Reported measurements

- Fe2TiO5 (at 589 nm, pseudobrookite, greatest principal value): refractive index (measured) 2.42